[measured] Cu2ZnSnS4 (powder, 3d3/2, ball-milled powder, for Sn): core-level binding energy = 495 eV
[measured] Ru (3p1/2, for Ru): core-level binding energy = 483.7 eV
[measured] V2O3 (V 2p3/2, for V): core-level binding energy = 515.7 eV
[measured] K2PtCl4 (4f7/2, for Pt): core-level binding energy = 74.4 eV
[measured] PdCl2 (Pd 3d3/2, C 1s reference 285.0 eV, for Pd): core-level binding energy = 343.6 eV
[measured] LiNi0.79Co0.1Mn0.1Cr0.01O2 (2p3/2, fitted Cr3+ component, C 1s = 284.6 eV, for Cr): core-level binding energy = 575.6 eV
[measured] Fe3O4 (1s, for O): core-level binding energy = 530 eV
[measured] KBr (3p, relative to vacuum, charging corrected, for K): core-level binding energy = 21.8 eV
[measured] TiO (Ti 2p3/2, for Ti): core-level binding energy = 455.2 eV
[measured] MoS2 (2H, 3d3/2, commercial bulk sample, approximate, for Mo): core-level binding energy = 233 eV
[measured] Th (4s, for Th): core-level binding energy = 1330 eV
[measured] RbBr (3s1/2, for Rb): core-level binding energy = 321.7 eV
[measured] Li2CO3 (film, 1s, component of mixed surface layer on Li, LiPF6 electrolyte, for C): core-level binding energy = 288.4 eV
[measured] ZnO (film, As 2p, As diffused from GaAs substrate, annealed at 700 C, for As): core-level binding energy = 1325 eV
[measured] CsI (4p1/2, for Cs): core-level binding energy = 170.1 eV
[measured] Lu1.99Bi0.01O3 (powder, cubic, O 1s, lattice oxygen component, unreduced sample, for O): core-level binding energy = 529.19 eV
[measured] Re (M5, for Re): core-level binding energy = 1883 eV
[measured] Ge (3d3/2, from valence band top, for Ge): core-level binding energy = 29.8 eV
[measured] MgFe2O4 (spinel, 2p3/2, sample contains hematite impurity, for Fe): core-level binding energy = 712.5 eV
[measured] K2Pd(NO3)4 (1s, for O): core-level binding energy = 532.3 eV
[measured] YBa2Cu3O7 (film, Ba 4d5/2 main component, approximate, oxygen content 7-δ, for Ba): core-level binding energy = 88.3 eV
[measured] YVO4 (2p3/2, for V): core-level binding energy = 518.4 eV
[measured] Y (4p3/2, for Y): core-level binding energy = 23.1 eV
[measured] CdS (film, 2p3/2, chemical bath film containing oxide and hydroxide, for S): core-level binding energy = 161.5 eV
[measured] C (graphite, C 1s, for C): core-level binding energy = 284.6 eV
[measured] Te (4s1/2, for Te): core-level binding energy = 168 eV
[measured] H2MoO4 (O 1s, average of database entries, for O): core-level binding energy = 530.7 eV
[measured] SnO2 (3d5/2, for Sn): core-level binding energy = 486.7 eV
[measured] Zn3(PO4)2 (O 1s, C 1s reference 285 eV, for O): core-level binding energy = 532.1 eV
[measured] In2O3 (4p, for In): core-level binding energy = 79 eV
[measured] Po (4s, for Po): core-level binding energy = 995 eV
[measured] Cu (3s1/2, for Cu): core-level binding energy = 122.2 eV